Laboratory data

composition, source, electron mobility [cm²/(V s)]
"SrTi0.8Nb0.2O3 (film, epitaxial film, approximate value, Hall, 300 K)", experimental, 3
"HgS (cinnabar, natural crystal, maximum value, along c, 77 K)", experimental, 157
"GaP (intrinsic, low impurity concentration, 500 K)", experimental, 80
InAs, experimental, 35000
"HgSe (F-43m, zinc-blende, n-type, undoped, along [111], Hall, 300 K)", experimental, 17200
"ZnSe (purest material, drift, 300 K)", experimental, 540
"SiC (3C, 300 K)", experimental, 900
"Ga0.6Al0.4As (film, MBE, Si-doped 1e18 cm-3, approximate value, Hall, 298 K)", experimental, 220
"ZnSe (film, 6.3e+15 carriers per cm³, n-type, epitaxial on semi-insulating GaAs, Hall factor taken as 1, Hall, 300 K)", experimental, 381
"SiO2 (amorphous, film, low-field, approximate)", experimental, 30
"GaAs (film, S-implanted annealed layer in Cr-doped substrate, sheet density 2.3e12 cm-2, 57 K)", experimental, 3400
"GaP0.1As0.9 (6e+17 carriers per cm³, epitaxial, n-type, Se, Te or Sn doped, 300 K)", experimental, 4000
"InP (3e+15 carriers per cm³, n-type, Fe-doped, partly compensated, LEC-grown, Hall, 300 K)", experimental, 3497
"PbS (Fm-3m, cubic)", experimental, 610
"Ga0.47In0.53As (film, 2e+15 carriers per cm³, epilayer lattice matched to InP, 300 K)", experimental, 12000
"CdSe (P63mc, wurtzite, high purity, 300 K)", experimental, 800